- InAs (300 K): electronic permittivity (measured) 12.3
- InP (table mostly at 300 K): electronic permittivity (measured) 9.6
- CaF2: electronic permittivity (measured) 2.05
- BaTiO3 (n^2 extrapolated to infinite wavelength, along c, 298 K): electronic permittivity (measured) 5.131
- SnS (along b, 298 K): electronic permittivity (measured) 16
- CaSe: electronic permittivity (measured) 4.52
- CsCl: electronic permittivity (measured) 2.62
- KBr (Fm-3m, rock salt): electronic permittivity (measured) 2.4